Reported measurements

ZnS (undoped, 300 K) by measurement -> electron mobility 140 cm²/(V s)